Measured properties

CuBr (cubic, 298 K) by measurement -> standard entropy 96.1 J/(mol K)
InSb (298 K) by measurement -> standard entropy 86.19 J/(mol K)
Ga2S3 by measurement -> standard entropy 142 J/(mol K)
TiO (monoclinic, 298 K) by measurement -> standard entropy 34.7 J/(mol K)